Reported measurements

By experiment, one obtains for TeO2 (298 K) a density of 6.02 g/cm³. By experiment, one obtains for NH4I (cubic, 294 K) a density of 2.51 g/cm³.